In the laboratory, CdSe (P63mc, wurtzite, E1) shows a zone-centre LO phonon of 214 cm⁻¹.
In the laboratory, AlN (film, h-AlN, A1, nanocrystalline film deposited at 450 C) shows a zone-centre LO phonon of 885 cm⁻¹.
In the laboratory, Al0.2Ga0.8N (film, E1, in the basal plane) shows a zone-centre LO phonon of 788 cm⁻¹.
According to lab measurements, ZnO (P63mc, wurtzite, A1, bulk) has a zone-centre LO phonon of 580 cm⁻¹.
According to lab measurements, RbI (Fm-3m, NaCl structure, 300 K) has a zone-centre LO phonon of 100 cm⁻¹.
In the laboratory, In0.53Ga0.47As (only a single LO mode observed) shows a zone-centre LO phonon of 270 cm⁻¹.
According to lab measurements, AgBr (at 5 K or lower, 5 K) has a zone-centre LO phonon of 140 cm⁻¹.
According to lab measurements, ZnTe (low temperature, from phonon peak separation) has a zone-centre LO phonon of 210 cm⁻¹.
In the laboratory, CuBr (F-43m, zincblende) shows a zone-centre LO phonon of 151 cm⁻¹.
According to lab measurements, ZnO (P63mc, film, wurtzite, 1LO line, 325 nm excitation) has a zone-centre LO phonon of 575 cm⁻¹.
In the laboratory, AlN (P63mc, wurtzite, E1) shows a zone-centre LO phonon of 913 cm⁻¹.
In the laboratory, GaN (P63mc, wurtzite, E1, low temperature) shows a zone-centre LO phonon of 744 cm⁻¹.
According to lab measurements, SiC (F-43m, 3C (zincblende)) has a zone-centre LO phonon of 974 cm⁻¹.
In the laboratory, RbBr (Fm-3m, rock salt) shows a zone-centre LO phonon of 126 cm⁻¹.
In the laboratory, ZnO (P63mc, wurtzite, A1, along c, 298 K) shows a zone-centre LO phonon of 576 cm⁻¹.
In the laboratory, NaF (Fm-3m) shows a zone-centre LO phonon of 414 cm⁻¹.
According to lab measurements, CaF2 (Fm-3m, fluorite, 298 K) has a zone-centre LO phonon of 475 cm⁻¹.
In the laboratory, CdTe (20 K) shows a zone-centre LO phonon of 169 cm⁻¹.
In the laboratory, AgBr shows a zone-centre LO phonon of 133 cm⁻¹.
In the laboratory, ZnO shows a zone-centre LO phonon of 585 cm⁻¹.